Values from experiment

Q: What unit cell has been measured for V3O5 (high-temperature phase, just above the structural transition, 428 K)?
A: a = 9.85 Å, b = 5.042 Å, c = 7.022 Å.

Q: What unit cell has been measured for Al4Ce (I4/mmm, body-centred tetragonal)?
A: a = 4.37 Å.